Researchers measured Ti4AlN3 (P63/mmc, hexagonal) and found that its unit cell is a = 2.991 Å, c = 23.4 Å.

When Ag0.93Cu1.07S (stromeyerite (form III, orthorhombic), 298 K) is measured, the unit cell is a = 4.066 Å, b = 6.628 Å, c = 7.972 Å.

When SrTiO3 (E2_1 (perovskite type)) is measured, the unit cell is a = 3.92 Å.

When HgAl2Se4 (I-4) is measured, the unit cell is a = 5.7 Å, c = 10.7 Å.

When InTeBr (monoclinic) is measured, the unit cell is a = 7.35 Å, b = 7.577 Å, c = 8.343 Å.

When KAl11O17 (P63/mmc, β-alumina, stoichiometric, approximate value) is measured, the unit cell is c = 22.68 Å.

When MgB2 (polycrystal, sintered 660 C 12 h then 1100 C 0.5 h, 298 K) is measured, the unit cell is a = 3.087 Å, c = 3.521 Å.

Researchers measured Na4Zr(S2O7)4 and found that its unit cell is a = 18.084 Å, b = 7.409 Å, c = 18.544 Å.

When FeRh (Pm-3m, CsCl type) is measured, the unit cell is a = 2.983 Å.

Researchers measured Ti2FeRh5B2 (P4/mbm, 298 K) and found that its unit cell is a = 9.083 Å, c = 3.013 Å.

Researchers measured CsMnCl3(H2O)2 (orthorhombic) and found that its unit cell is a = 9.06 Å, b = 7.285 Å, c = 11.455 Å.

Researchers measured Ce6O11 (monoclinic, Pr6O11 type, composition not verified, 1173 K) and found that its unit cell is a = 6.781 Å, b = 11.893 Å, c = 15.823 Å.